Table 5. Band gap of some solids
Material	$E_g$ (eV)
lithium zinc phosphide	2.04
GaInP2	1.9